Experimental results

## CaMg2Ni9 (R-3m, PuNi3 type)
Measured results
unit cell: a = 4.9 Å, c = 23.79 Å

## Sr3UO6
Measured results
unit cell: a = 6.01 Å, b = 6.21 Å, c = 8.61 Å

## W2B5 (hexagonal)
Measured results
unit cell: a = 2.98 Å, c = 13.87 Å

## Ba((UO2)(PO4))2(H2O)10 (P4/ncc, uranocircite)
Measured results
unit cell: a = 7.02 Å, c = 20.58 Å

## PdH0.6 (β, composition approximate, β phase boundary, 298 K)
Measured results
unit cell: a = 4.03 Å

## Ti (Im-3m, bcc, 1173 K)
Measured results
unit cell: a = 3.31 Å

## MgMn4(Fe0.5Al0.5)4Zn4(PO4)8(OH)4(H2O)20 (ferraioloite, 100 K)
Measured results
unit cell: a = 25.33 Å, b = 6.3 Å, c = 15.16 Å

## ThB4 (tetragonal)
Measured results
unit cell: a = 7.26 Å, c = 4.11 Å